compound, source, bulk modulus [GPa]
NiO (earlier compressibility data with corrected pressure scale), experimental, 170